Laboratory data

- HgS (α (cinnabar), constant stress, in the basal plane): static permittivity (measured) 15
- BiFeO3 (film, at 100 kHz, polycrystalline sol-gel film on ITO/glass, 10% excess Bi in precursor): static permittivity (measured) 208
- Bi6Zn2Nb4O21 (C2/c, ceramic, β, monoclinic zirconolite, at 1 MHz): static permittivity (measured) 80
- HfO2 (amorphous, film, approximate): static permittivity (measured) 18